compound	magnetic order (measured)
PbFe0.5Nb0.5O3 (perovskite, G-type, B-site disordered)	antiferromagnetic
GdFe2 (amorphous)	ferrimagnetic
GdSn3	antiferromagnetic
Fe2O3 (hematite, below spin-reorientation transition; weak ferromagnet above)	antiferromagnetic
Fe3P	ferromagnetic
Mn3Zn0.41Ag0.41N	antiferromagnetic
SrRuO3 (film, tetragonal, strained epitaxial film)	ferromagnetic
Nd2NiMnO6 (P21/c, ceramic, monoclinic double perovskite)	ferromagnetic
CePdAl (P-62m, ZrNiAl type)	antiferromagnetic
Ca3Ru2O7 (A-type, ferromagnetic bilayers stacked antiferromagnetically)	antiferromagnetic
CuF2 (P21/c, distorted rutile, spin-canted, 2D)	antiferromagnetic
CeSb (zero or low applied field, low temperature)	antiferromagnetic